When ZnTe (at 520 nm) is measured, the refractive index is 3.165.

When ZnTe (film, at 1000 nm) is measured, the refractive index is 2.8.

When K2S5O6(H2O)1.5 (Pbcn, at 589 nm, orthorhombic, least principal value) is measured, the refractive index is 1.57.

When Ca0.2Fe1.8Si2O6 (at 589 nm, clinopyroxene, greatest principal value) is measured, the refractive index is 1.784.

When Mn13SbSi2O24 (at 589 nm, langbanite, in the basal plane) is measured, the refractive index is 2.36.

When Pb2(CrO4)O (C2/m, at 671 nm, phoenicochroite, least principal value) is measured, the refractive index is 2.34.

When Al2SiO5 (at 589 nm, sillimanite (fibrolite), greatest principal value) is measured, the refractive index is 1.679.

Researchers measured Ta (at 443 nm) and found that its refractive index is 2.85.

Researchers measured (NH4)2Mg(SO4)2(H2O)6 (at 589 nm, Tutton's salt, least principal value) and found that its refractive index is 1.4716.

When Tl2Mg(SO4)2(H2O)6 (at 589 nm, least principal value) is measured, the refractive index is 1.566.

Researchers measured LiNbO3 (at 632.8 nm, 3m, congruent Li/Nb=0.972, along c) and found that its refractive index is 2.2003.

When Sr (at 488 nm) is measured, the refractive index is 0.6.